composition & method & density [g/cm³] \\
\hline
SrSO4 (Pnma, celestite, specific gravity) & experiment & 4 \\
MoS2 (hexagonal, molybdenite, 288 K) & experiment & 5.1 \\
CdAs2 (tetragonal) & experiment & 5.8 \\
Zn4Be3Si3O12S (genthelvite, specific gravity of natural mineral) & experiment & 3.6 \\
BeO (298 K) & experiment & 3 \\
MoS2 (P63/mmc, molybdenite (C7)) & experiment & 5.1 \\
KAlSi3O8 (microcline, initial density before shock) & experiment & 2.6 \\
Ca4Al6Si6O24CO3 (meionite) & experiment & 2.7 \\